Experimental results

As measured, Te2Cl (Pnam setting) is found to have a unit cell of a = 14.82 Å, b = 12.81 Å, c = 4 Å. As measured, ErSi (TlI type) is found to have a unit cell of a = 4.2 Å, b = 10.38 Å, c = 3.79 Å. AlF3 (P63/mmc, γ, hexagonal) was studied experimentally, and its unit cell equals a = 6.93 Å, c = 7.12 Å. Fe0.4V0.6 (P42/mnm, sigma) was studied experimentally, and its unit cell equals a = 9.02 Å, c = 4.63 Å. Re (hexagonal) was studied experimentally, and its unit cell equals a = 2.76 Å, c = 4.46 Å. As measured, Pd4Te (primitive cubic) is found to have a unit cell of a = 12.67 Å. As measured, CdInSbS4 (cubic) is found to have a unit cell of a = 10.8 Å. Mg (P63/mmc, hcp) was studied experimentally, and its unit cell equals a = 3.2 Å, c = 5.2 Å. As measured, Ag2Se (Im-3m, β, cubic) is found to have a unit cell of a = 4.99 Å. As measured, Ca2Al4Si4O16(H2O)9 (gismondine) is found to have a unit cell of a = 10.02 Å, b = 10.62 Å, c = 9.84 Å. As measured, Ce3Ru4Ge13 (Pm-3n, Pr3Rh4Sn13 type) is found to have a unit cell of a = 9.04 Å. As measured, NaPdF4 (powder, KBrF4 type, monoclinic) is found to have a unit cell of a = 11.84 Å, b = 5.36 Å, c = 5.86 Å.